Measured properties

compound & method & superconducting temperature [K] \\
\hline
Mo70Si20B10 (amorphous) & experiment & 6.8 \\